Experimental results

According to lab measurements, ZnAl2Te4 (defect chalcopyrite, structure type marked uncertain) has a density of 4.95 g/cm³.
According to lab measurements, Ni3S4 (Fd-3m, polydymite, calculated from cell constant and ideal composition) has a density of 4.828 g/cm³.
According to lab measurements, Ce3Fe25.0Cr4.0H5.4 (C2/m, powder) has a density of 7.593 g/cm³.
According to lab measurements, Mn5(SO4)(OH)8 (P-1, triclinic, X-ray density from cell) has a density of 3.199 g/cm³.
According to lab measurements, Ag1.2Hg0.8 (paraschachnerite, calculated from X-ray cell) has a density of 12.98 g/cm³.
In the laboratory, Mg6BN5 (hexagonal) shows a density of 2.88 g/cm³.
In the laboratory, Eu (Im-3m, bcc, 298 K) shows a density of 5.253 g/cm³.
According to lab measurements, SrY2O4 (Pnma, polycrystal, 98.8% dense, 298 K) has a density of 5.28 g/cm³.
In the laboratory, FeAsO4(H2O)2 (Pbca, scorodite, specific gravity) shows a density of 3.3 g/cm³.
According to lab measurements, K0.75Rb0.25Cl (Fm-3m, rock salt, X-ray density, 300 K) has a density of 2.218 g/cm³.
In the laboratory, CuFeS2 (tetragonal, 298 K) shows a density of 4.2 g/cm³.
In the laboratory, Rb2S5 (orthorhombic, 288 K) shows a density of 2.618 g/cm³.